Measured properties

Li0.5Fe2.5O4 (spinel, 0 K) | measured | saturation moment per atom 0.371 μB
NiCo (extrapolated to 0 K and infinite field, 0 K) | measured | saturation moment per atom 1.2 μB
Mn0.98Co1.02Ge (Pnma, polycrystal, TiNiSi type, at 7 T, 5 K) | measured | saturation moment per atom 1.24 μB
SmFe10SiC0.5 (spontaneous magnetization at 300 K, 300 K) | measured | saturation moment per atom 0.888 μB